Measured properties

| formula | cohesive energy [kJ/mol], experimental |
|---|---|
| Te (standard atomisation enthalpy at 298 K, 298.15 K) | 199.2 |
| Ti (sublimation enthalpy to monatomic gas at 298 K, 298 K) | 469.9 |
| U (α) | 522.09 |
| C (standard enthalpy of atomization, stated to be unreliable, 298 K) | 715 |
| Bi (standard enthalpy of atomisation, 298 K) | 210 |
| P (enthalpy of atomization at 25 C, 298 K) | 315 |
| HgO (enthalpy of atomisation at 298 K, 298 K) | 401.32 |
| Ti | 469.9 |
| Rb (bcc) | 82.2 |
| Kr (solid, sublimation enthalpy at 0 K, 0 K) | 11.192 |
| Ni (atomisation enthalpy at 298 K from standard-state element, 298 K) | 430.1 |
| Ag (bulk heat of sublimation) | 285 |